Reported measurements

When MgV2O6 (298 K) is measured, the standard entropy is 160.8 J/(mol K).

When Sn (298 K) is measured, the standard entropy is 51.2 J/(mol K).

Researchers measured SiO2 (amorphous, 298.15 K) and found that its standard entropy is 46.9 J/(mol K).

When Ca6Si6O17(OH)2 (xonotlite, 298 K) is measured, the standard entropy is 507.5 J/(mol K).

Researchers measured PbSO4 (298 K) and found that its standard entropy is 148.6 J/(mol K).

When Pt (298.15 K) is measured, the standard entropy is 41.87 J/(mol K).

When NiP2 (298 K) is measured, the standard entropy is 73.3 J/(mol K).

Researchers measured CaWO4 (I41/a, scheelite, 298.15 K) and found that its standard entropy is 126.4 J/(mol K).

When Mg2Al4Si5O18 (cordierite, 298.15 K) is measured, the standard entropy is 407.2 J/(mol K).

Researchers measured ZnSiO3 (monoclinic, 298 K) and found that its standard entropy is 89.5 J/(mol K).

When VO (face-centred cubic, NaCl type, 298 K) is measured, the standard entropy is 38.91 J/(mol K).

Researchers measured Ca2Al2SiO7 (gehlenite, 298.15 K) and found that its standard entropy is 209.89 J/(mol K).

When Li2SO4 (monoclinic) is measured, the standard entropy is 114 J/(mol K).

When Hg2Cl2 (298 K) is measured, the standard entropy is 192 J/(mol K).

Researchers measured B2S3 and found that its standard entropy is 106 J/(mol K).

Researchers measured FeI2 (298 K) and found that its standard entropy is 170 J/(mol K).

When Fe3C (cementite, 298 K) is measured, the standard entropy is 107.5 J/(mol K).

Researchers measured Tl2WO4 (298 K) and found that its standard entropy is 238 J/(mol K).

Researchers measured Rb (Im-3m, bcc, 298.15 K) and found that its standard entropy is 76.78 J/(mol K).

When Zr (P63/mmc, hcp, 298 K) is measured, the standard entropy is 38.9 J/(mol K).

When PbCO3 (cerussite, 298 K) is measured, the standard entropy is 131 J/(mol K).

When MgTi2O5 (298 K) is measured, the standard entropy is 135.6 J/(mol K).

When Ba(OH)2 (298 K) is measured, the standard entropy is 112 J/(mol K).

Researchers measured CuO (298 K) and found that its standard entropy is 42.6 J/(mol K).